| Crystal | $E_g$ (eV) |
|---|---|
| CeOs₄P₁₂ | 0.3 |
| LaOs₂ | 0 |
| Os₂Lu | 0 |
| osmium disulfide (OsS₂) | 2.0 |
| CeOs₂ | 0 |
| OsV₃ | 0 |